Task: give the experimental result for NaH2AsO4(H2O) (at 589 nm, orthorhombic, least principal value).
Answer: refractive index 1.5382

Q: What refractive index has been measured for Ni (at 539.1 nm)?
A: 1.75.